Experimental results

formula, source, microindentation hardness [GPa]
"ZnSnP2 (I-42d, chalcopyrite)", experimental, 6.5
"Ni2Si (load 0.2 N, 773 K)", experimental, 3.2
"TiB2 (ceramic, 0.1 kg load, >97% dense)", experimental, 30
SiC (1503 K), experimental, 2.2
CuBr (10 g load), experimental, 0.21
TiB2, experimental, 34
WO3 (load 0.49 N), experimental, 1.5
V2O5 (load 0.2 N), experimental, 1.4